Experimental results

Task: give the experimental result for KF (along [100], 298 K).
Answer: breakdown field 1.9 MV/cm

Q: What breakdown field has been measured for TiO2?
A: 3 MV/cm.

Q: What breakdown field has been measured for Al2O3 (ceramic, 99% purity, 60 Hz AC)?
A: 0.11 MV/cm.

Task: give the experimental result for BN (hexagonal, along c).
Answer: breakdown field 12 MV/cm